- Al (cubic m3m): density (experimental) 2695 kg/m³
- Si (high purity, 100 K): density (experimental) 2330.8 kg/m³
- Bi2Sr2Ca2Cu3O10 (Bi2223): density (experimental) 6500 kg/m³
- CsBr (cubic, 298 K): density (experimental) 4400 kg/m³
- V2O5: density (experimental) 3358 kg/m³
- Sn (293 K): density (experimental) 7200 kg/m³
- P (white (P4), 293 K): density (experimental) 1823.2 kg/m³
- (Fe0.52Ca0.01Mn0.46)3Al2Si3O12 (Ia-3d, garnet): density (experimental) 4240 kg/m³
- ThSi2: density (experimental) 7790 kg/m³
- Mg3Al2(SiO4)3 (pyrope): density (experimental) 3582 kg/m³
- Nb (polycrystal, bcc, 99.97 wt%, recrystallized): density (experimental) 8570 kg/m³
- Al: density (experimental) 2722 kg/m³
- Pu (ε, 783 K): density (experimental) 16480 kg/m³
- Th (α, 298 K): density (experimental) 11720 kg/m³
- TiAl (γ): density (experimental) 3900 kg/m³
- Ag (273 K): density (experimental) 10539 kg/m³